Values from experiment

Experiments find that Fe0.91Cr0.09 (Im-3m, ferrite (bcc)) has a saturation moment per atom of 2 μB.